Values from experiment

[lab-measured] Fe9(PO4)4(OH)12 (Pbcm, at 589 nm, laubmannite, middle principal value): refractive index = 1.847
[lab-measured] SiC (F-43m, at 620 nm, 3C, 293 K): refractive index = 2.64